{"formula": "GaSb (approximate, from replica spacing, 2 K)", "source": "measured", "zone-centre LO phonon [meV]": 30}
{"formula": "GaSb (zincblende, 300 K)", "source": "measured", "zone-centre LO phonon [meV]": 29}